Values from experiment

According to lab measurements, Cs has a melting point of 29.7 °C.
In the laboratory, B20H16 shows a melting point of 197 °C.
In the laboratory, MoF6 (at 406 torr) shows a melting point of 17.5 °C.
In the laboratory, PSCl3 shows a melting point of -35 °C.
According to lab measurements, Al2O3 (R-3c, α, corundum) has a melting point of 2045 °C.
In the laboratory, Mn11Si19 (tetragonal) shows a melting point of 1145 °C.
In the laboratory, NaNO2 shows a melting point of 288 °C.
According to lab measurements, SeOCl2 has a melting point of 9.5 °C.
According to lab measurements, Nb3Ge (approximate, melts with decomposition) has a melting point of 1970 °C.
According to lab measurements, LiBO2 has a melting point of 836 °C.
In the laboratory, S shows a melting point of 119.6 °C.
In the laboratory, IrF6 (cubic) shows a melting point of 44 °C.
In the laboratory, UO2 (Fm-3m, fluorite, stoichiometric) shows a melting point of 2856 °C.
In the laboratory, Nb shows a melting point of 2468 °C.
In the laboratory, UAl3 (incongruent) shows a melting point of 1320 °C.
In the laboratory, AuCl3 shows a melting point of 288 °C.